Al2O3 (ceramic, 99.7% Al2O3 substrate, at 10 GHz, 298 K) was studied experimentally, and its static permittivity equals 9.5.
Bi12SiO20 was studied experimentally, and its static permittivity equals 56.
As measured, Ce2Ti2O7 (film, pseudo-pyrochlore) is found to have a static permittivity of 48.7.
As measured, SrTiO3 (cubic) is found to have a static permittivity of 302.
SiC (α, wurtzite type, at 1 MHz) was studied experimentally, and its static permittivity equals 10.2.
CaCoSi2O6 (ceramic, at 1 MHz, 93.6% dense, not porosity corrected) was studied experimentally, and its static permittivity equals 8.94.
ZnO (P63mc, wurtzite, constant stress, in the basal plane) was studied experimentally, and its static permittivity equals 9.26.
As measured, LiH3(SeO3)2 (along b, 298 K) is found to have a static permittivity of 13.
InSb was studied experimentally, and its static permittivity equals 18.7.
BaTiO3 (along a) was studied experimentally, and its static permittivity equals 3000.
As measured, Ge (Fd-3m, diamond, 300 K) is found to have a static permittivity of 16.
Ta2O5 (amorphous, film, approximate, sol-gel film annealed below 600 C, contains voids) was studied experimentally, and its static permittivity equals 16.
Pb0.97La0.03Zn0.1Nb0.2Zr0.37Ti0.33O3 (ceramic, perovskite, poled, hot-pressed and annealed at 1250 C, optimised Pb content about 1.5% below stoichiometry) was studied experimentally, and its static permittivity equals 3457.
MgO (10 kHz to 1 MHz, 298 K) was studied experimentally, and its static permittivity equals 9.65.
As measured, CdS (unclamped, at 10 kHz, in the basal plane, 77 K) is found to have a static permittivity of 8.48.
Ca2Sr3Nb2TiO12 (ceramic, at 3.5 GHz) was studied experimentally, and its static permittivity equals 60.
As measured, PbZr0.3Ti0.7O3 (film, textured sol-gel film on Pt/silicon, along [111]) is found to have a static permittivity of 340.
LaAlO3 (rhombohedral perovskite) was studied experimentally, and its static permittivity equals 26.
As measured, (Pb0.85Nd0.10)(Ti0.99Mn0.01)O3 (ceramic, perovskite, poled ceramic, along poling axis, constant stress, along c, 298 K) is found to have a static permittivity of 252.
Bi3.5Nd0.5Ti3O12 (ceramic, plate-like grains) was studied experimentally, and its static permittivity equals 132.
As measured, PbIn0.12Mg0.14Nb0.4Ti0.34O3 (ceramic, doped with 1 mol% Mn) is found to have a static permittivity of 1382.
Ta2O5 (film, 16 nm thin ALD film, reduced by thickness) was studied experimentally, and its static permittivity equals 15.
Y2BaCu0.5Zn0.5O5 (ceramic, microwave frequency) was studied experimentally, and its static permittivity equals 14.2.
As measured, CaYAlO4 (tetragonal, K2NiF4 type, one of two listed values) is found to have a static permittivity of 21.44.
Ba3La2Ti2Ta2O15 (ceramic, microwave frequency) was studied experimentally, and its static permittivity equals 45.1.
As measured, NaI (Fm-3m, NaCl type) is found to have a static permittivity of 7.26.
NaCl (10^2 to 10^10 Hz, 298 K) was studied experimentally, and its static permittivity equals 5.9.
LiTaO3 (constant stress, along c) was studied experimentally, and its static permittivity equals 47.
As measured, Sm2O3 (amorphous, film, thick film) is found to have a static permittivity of 15.7.
BaTiO3 (tetragonal, stress or strain condition not marked, along c) was studied experimentally, and its static permittivity equals 100.
SrBi4.8Nd3.2Ti7O27 (ceramic, microwave) was studied experimentally, and its static permittivity equals 108.
As measured, SiO2 (quartz, microwave or radio frequency, along a) is found to have a static permittivity of 4.5.